Measurements on Sr2MgMoO6 (perovskite, oxygen-deficient, in 5% H2-N2, 573 to 1203 K) yield a linear thermal expansion coefficient of 12.7 10⁻⁶/K.
By experiment, one obtains for HgS (P3121, cinnabar (α), along a, 293 to 473 K) a linear thermal expansion coefficient of 18.1 10⁻⁶/K.